Experiment gives Ge (for Li) a diffusion prefactor D0 of 0.0012 cm²/s.
Experiments find that Si (listed as O2, for O, 973 to 1513 K) has a diffusion prefactor D0 of 0.07 cm²/s.
Experiments find that U (Im-3m, γ, for Ni) has a diffusion prefactor D0 of 0.00054 cm²/s.
Experiments find that Si (positive-defect contribution to intrinsic diffusivity, for Ga) has a diffusion prefactor D0 of 28.5 cm²/s.
Experiments find that SiC (P63mc, 6H, for Al, 2073 to 2523 K) has a diffusion prefactor D0 of 0.2 cm²/s.
Experiments find that CsBr (for Cs, 593 to 823 K) has a diffusion prefactor D0 of 3.9 cm²/s.
Experiments find that PbSe (fast diffusion flux, for Na) has a diffusion prefactor D0 of 5.6e-06 cm²/s.
Experiments find that Pu0.2Zr0.8 (εβ, intrinsic diffusion in concentration gradient, for Pu, 1023 to 1173 K) has a diffusion prefactor D0 of 0.6 cm²/s.